Experimental results

| formula | hyperfine field [T], experimental |
|---|---|
| Eu0.1Gd0.9Ba2Cu3O7 (approximate saturation value, transferred field at nonmagnetic Eu3+ site, for Eu, 0 K) | 3 |